When NaHCa2Si3O9 (at 589 nm, pectolite) is measured, the birefringence is 0.038.

When LiMnPO4 (Pnma, at 589 nm, lithiophilite, approximate maximum birefringence) is measured, the birefringence is 0.014.